The band gap of NaSbSe2 is about 1.3 eV.

The accepted value for the band gap of strontium pyroantimonate (Sr2Sb2O7) is around 4.0 eV.